Measured properties

Q: What refractive index has been measured for SrTiO3 (at 660 nm)?
A: 2.374.